Measured properties

## Mg(OH)2 (brucite, at STP)
Experimental results
density: 2.368 g/cm³

## Se (amorphous, red amorphous, 295 K)
Experimental results
density: 4.2 g/cm³

## Ag3AsS3 (proustite, natural mineral, typical average)
Experimental results
density: 5.55 g/cm³

## Al2Si2O5(OH)4 (kaolinite, calculated from unit cell dimensions)
Experimental results
density: 2.5991 g/cm³

## MgO (periclase, 298 K)
Experimental results
density: 3.58 g/cm³

## K3Sb (P63/mmc, hexagonal, calculated density)
Experimental results
density: 2.35 g/cm³

## CsCdPrSe3 (orthorhombic, calculated from X-ray cell, 153 K)
Experimental results
density: 5.318 g/cm³

## RuS2 (Pa-3, pyrite)
Experimental results
density: 6.23 g/cm³

## Mg2Al4Si5O18 (Cccm, low cordierite, 298 K)
Experimental results
density: 2.508 g/cm³

## Ba2Fe14O22 (Y-type hexaferrite)
Experimental results
density: 5.39 g/cm³

## Ag8SnSe6 (orthorhombic, X-ray density)
Experimental results
density: 7.072 g/cm³

## Co(BF4)2(H2O)6 (hexagonal)
Experimental results
density: 2.081 g/cm³

## Ca5(SiO4)2SO4 (Pnma, ternesite)
Experimental results
density: 2.969 g/cm³

## LiAlO2 (P41212, γ)
Experimental results
density: 2.615 g/cm³

## AuPb2BiTe2S3 (buckhornite, orthorhombic, calculated from X-ray cell)
Experimental results
density: 8.347 g/cm³

## K3In(PO4)2 (monoclinic, X-ray density)
Experimental results
density: 3.284 g/cm³

## MgTe (P63mc, wurtzite, calculated (X-ray) density)
Experimental results
density: 3.86 g/cm³

## KBr (initial density of shock-wave samples)
Experimental results
density: 2.747 g/cm³

## Sn (white tin (beta), tetragonal)
Experimental results
density: 7.27 g/cm³

## Cr3Si
Experimental results
density: 6.5 g/cm³

## Zr2Pd (amorphous, melt-spun metallic glass, nominal composition)
Experimental results
density: 7.84 g/cm³

## BaTiO3 (phase II, calculated density, as from X-ray cell)
Experimental results
density: 6.02 g/cm³

## NaCl (Fm-3m, rock salt, approximate, 298 K)
Experimental results
density: 2.18 g/cm³

## LiBr (theoretical density)
Experimental results
density: 3.46 g/cm³